Values from experiment

Task: give the experimental result for Hg2GeSe4 (low-temperature tetragonal).
Answer: unit cell a = 5.678 Å, c = 11.25 Å

Q: What unit cell has been measured for I3Cl2SbCl6 (triclinic, 143 K)?
A: a = 7.027 Å, b = 7.05 Å, c = 7.722 Å.